Experimental results

compound & method & spin-orbit splitting of the valence band [eV] \\
\hline
Ar (Fm-3m, fcc) & experiment & 0.2 \\
Cu2O (approximate value) & experiment & 0.12 \\
InSb (F-43m, zinc blende) & experiment & 0.81 \\
GaN & experiment & 0.02 \\
NaI & experiment & 1.4 \\
Ge (300 K) & experiment & 0.28 \\
ZnO & experiment & -0.0087 \\
AgCl & experiment & 0.1 \\
GaSb (F-43m, zinc blende) & experiment & 0.75 \\
Mg2Sn (Fm-3m, CaF2 type) & experiment & 0.48 \\
InSb (F-43m, zincblende) & experiment & 0.87 \\
RbBr & experiment & 0.48 \\
Si (4.2 K) & experiment & 0.044 \\
HgTe & experiment & 0.98 \\
Ar (fcc, from splitting of the exciton doublet) & experiment & 0.18 \\
ZnS (F-43m, zincblende, low temperature) & experiment & 0.072 \\
InSb (300 K) & experiment & 0.82 \\